Measured properties

| formula | melting point [°C], measured |
|---|---|
| Be3Al2Si6O18 (beryl, incongruent) | 1450 |